[lab-measured] NiAs2 (marcasite, 298 K): unit cell = b = 5.793 Å
[lab-measured] HfNbTaTiZr (Im-3m, polycrystal, bcc, made by powder metallurgy): unit cell = a = 3.402 Å
[lab-measured] Mg3Ca(CO3)4 (huntite): unit cell = a = 9.498 Å, c = 7.816 Å
[lab-measured] Ge3.5Sn3.5Sb2Te10 (cubic, quenched metastable high-temperature phase): unit cell = a = 6.124 Å
[lab-measured] Sr2.7La0.3Fe1.4Co0.6O7 (I4/mmm, ceramic, n = 2 Ruddlesden-Popper, oxygen-deficient (7-delta), in N2, <3% perovskite impurity, 1173 K): unit cell = a = 3.941 Å, c = 20.445 Å
[lab-measured] Cs0.7Ti1.825O4 (lepidocrocite type): unit cell = a = 3.83 Å, b = 17 Å, c = 2.96 Å
[lab-measured] GdCoAl (P63/mmc, MgZn2 type): unit cell = a = 5.37 Å, c = 8.571 Å
[lab-measured] ZrNCl (α, FeOCl type): unit cell = a = 4.08 Å, b = 3.52 Å, c = 8.57 Å